Laboratory data

CuAl(SO4)2Cl(H2O)14 (at 589 nm, aubertite, biaxial) by measurement -> refractive index 1.5
NaNO2 (at 546 nm, mm2, least principal value) by measurement -> refractive index 1.3
Hg0.795Cd0.205Te (at 20000 nm, 150 K) by measurement -> refractive index 3.6
Ag (at 632.8 nm) by measurement -> refractive index 0.14
NaCl (approximate) by measurement -> refractive index 1.5
PbSO4 (at 589 nm, anglesite, natural mineral) by measurement -> refractive index 1.9
Er2GeO5 (at 589 nm, greatest principal value) by measurement -> refractive index 1.9